Experiments find that CaB6 (Pm-3m, CaB6 type) has a unit cell of a = 4.138 Å. Experiments find that La0.67Ba0.33Mn0.9Ni0.1O3 (ceramic, orthorhombic perovskite) has a unit cell of a = 5.49 Å, b = 7.79 Å, c = 5.52 Å. Experiment gives Pb2(UO2)(CO3)3 (widenmannite) a unit cell of a = 8.99 Å, b = 9.36 Å, c = 4.95 Å. Experiments find that Mg2Si2O6 (clinoenstatite) has a unit cell of a = 9.62 Å, b = 8.83 Å, c = 5.19 Å.